Experimental results

Li2SO4(H2O) (monoclinic, 298 K) by measurement -> elastic constant C35 -2.54 GPa
CaSO4(H2O)2 (gypsum) by measurement -> elastic constant C35 -7.5 GPa
CaSO4(H2O)2 (gypsum, 298 K) by measurement -> elastic constant C35 -7.5 GPa